formula	bond length (experimental) [Å]
As4S4 (mP32, molecular solid, for As-S)	2.2
Na2CrO4 (Cmcm, form II, shorter of two Cr-O distances, for Cr-O)	1.6
Be (hcp, for Be-Be, 293 K)	2.2
TiO2 (P42/mnm, rutile, four basal-plane oxygens, for Ti-O)	1.9
VO2 (M2, metal-metal distance in paired chains, under slight uniaxial pressure, for V-V)	2.5
KCrF3 (powder, two short bonds, four longer, for Cr-F)	2
SnMo6S8 (R-3, rhombohedral, shortest distance from M atom in site 1, for Sn-S)	2.7
NbO2 (I41/a, low-temperature tetragonal, distorted rutile superstructure, short distance in Nb-Nb doublet, for Nb-Nb, 298 K)	2.7
Na8(AlGeO4)6Cl2 (sodalite, for Al-O)	1.7
Gd2Si2O7 (Pna21, shortest of the Si-O distances, for Si-O)	1.6
In2CdS4 (spinel, for In-S)	2.6
PdSn3 (oC32, atom positions only approximately determined, for Pd-Sn)	2.8
CaCO3 (aragonite, mean over CO3 group, for C-O)	1.3
Mg1.75SiH0.5O4 (hydrous wadsleyite, average over Si tetrahedron, for Si-O, 298 K)	1.6
CaB3O5(OH) (P21/c, fabianite, shortest Ca-O distance, for Ca-O)	2.4
Cs2MoO4 (Pnma, uncorrected value, for Mo-O)	1.8
Ba1.14Mo8O16 (shortest distance in elongated 8-electron Mo4 cluster, for Mo-Mo)	2.5
H2O (P63/mmc, ice Ih, fourth neighbour, linking the sheets, for O-O)	2.8
FeSO4(H2O)7 (shortest metal-oxygen distance in octahedron, for Fe-O)	2.1
Li (Fm-3m, A1 (fcc), formed under shear, for Li-Li, 77 K)	3.1
GeO2 (amorphous, for Ge-O, 298 K)	1.7
EuFeO3 (Pnma, shortest rare earth-O distance, for Eu-O)	2.3
CeNi5Sn (P63/mmc, for Ni-Sn)	2.6
Zn0.98Ga0.07Cr1.92Se4 (Fd-3m, spinel, tetrahedral site, mixed Zn/Ga, for Zn-Se)	2.4
Ag2CrO4 (one of three distinct distances, for Cr-O)	1.7
Cs2GeCl6 (cubic, for Ge-Cl)	2.4
Ag3Mn2Pb4Sb7As4S24 (P21/c, oyonite, shortest at pure Pb site M8, for Pb-S, 293 K)	2.8
Mn (beta, cubic, for Mn-Mn, 298 K)	2.4
PdCl2(SCl2)2 (P-1, for S-Cl)	2
EuHBr (P4/nmm, matlockite type (PbFCl), four short Eu-Br contacts, for Eu-Br)	3.2
Na1.67Mg0.67Al10.33O17 (β″-alumina, Al(4)-O(5), tetrahedral site, for Al-O)	1.7
UGa2 (P6/mmm, AlB2 type, for Ga-Ga, 298 K)	2.4